Laboratory data

As measured, Zn0.8Ge0.2Ni0.4Fe1.6O4 (spinel, 77 K) is found to have a saturation moment per atom of 0.251 μB.

As measured, CuFe2O4 (Fd-3m, inverse spinel, saturation at absolute zero, quenched from 1268 K) is found to have a saturation moment per atom of 0.337 μB.

LaCo2P2 was studied experimentally, and its saturation moment per atom equals 0.16 μB.

Cu0.5Co0.5Fe1.97Gd0.03O4 (powder, spinel, room-temperature value, 298 K) was studied experimentally, and its saturation moment per atom equals 0.32418 μB.

Ni (from saturation polarisation, 298 K) was studied experimentally, and its saturation moment per atom equals 0.6 μB.

Fe3O4 (magnetite, at saturation, towards absolute zero) was studied experimentally, and its saturation moment per atom equals 0.581 μB.

As measured, UIr (ordered moment) is found to have a saturation moment per atom of 0.25 μB.

As measured, Zn0.95V0.05O (film, saturation moment per V, nominal target composition, grown at 650 C) is found to have a saturation moment per atom of 0.015 μB.

Na5Co3F14 (chiolite type) was studied experimentally, and its saturation moment per atom equals 0.141 μB.

As measured, Ni is found to have a saturation moment per atom of 0.61 μB.

As measured, MnNiSi0.6Ge0.4 (at 21.6 kOe, 4.2 K) is found to have a saturation moment per atom of 0.903 μB.

As measured, EuO (Fm-3m, rock salt, low-temperature limit) is found to have a saturation moment per atom of 3.5 μB.